Values from experiment

RbCr(SO4)2(H2O)12 (at 589 nm, alum, relative to air, 285 to 290 K) | measured | refractive index 1.4815